The band gap in AgLu(MoO₄)₂ amounts to around 3.08 eV.

CoLu₃ is a metal, with no band gap.

For LuMo₆Se₈, the band gap is zero.

The conduction band of LuPO₄ lies about 8.27 eV above its valence band.